{"formula": "Hg2(ClO4)2(H2O)4", "source": "experimental", "melting point [°C]": 64}